Reported measurements

Measurements on Ca6Si6O17(OH)2 (P2/c, xonotlite, measured specific gravity) yield a density of 2.71 g/cm³.
Measurements on CuCl2(NH4Cl)2(H2O)2 (given as specific gravity) yield a density of 1.9 g/cm³.